As measured, Si (band curvature mass, single valley, transverse, 298 K) is found to have an electron mass of 0.192 m_e.